Measured properties

- Ti0.6971Nb0.2372Zr0.0483Ta0.0174 (Im-3m, polycrystal, β (bcc), composition converted from wt%): Young's modulus (experimental) 59.9 GPa
- Mg (P63/mmc, A3, 298 K): Young's modulus (experimental) 44.7 GPa
- Pt (99.9% Pt, 773 K): Young's modulus (experimental) 159 GPa
- Cu (644 K): Young's modulus (experimental) 94.5 GPa
- Mo: Young's modulus (experimental) 296.47 GPa
- AlN (typical value): Young's modulus (experimental) 350 GPa
- ZrSiO4 (I41/amd, ceramic, zircon, sintered thin rods, 1023 K): Young's modulus (experimental) 196 GPa
- ZnS (polycrystal, multispectral grade, vapor deposited, 773 K): Young's modulus (experimental) 53 GPa